[lab-measured] Hf (standard enthalpy of atomisation from the element's standard state, not 0 K energy): cohesive energy = 622 kJ/mol
[lab-measured] Gd (atomisation enthalpy): cohesive energy = 397.5 kJ/mol